[measured] Pd3P: density = 10.275 g/cm³
[measured] EuLa2Se4 (I-43d, Th3P4 type): density = 6.6 g/cm³
[measured] Cu10Bi12S23 (C2/m, cuprobismutite, X-ray density): density = 6.24 g/cm³
[measured] Ni2FeO2(BO3) (Pbam, bonaccordite, calculated from X-ray cell): density = 5.19 g/cm³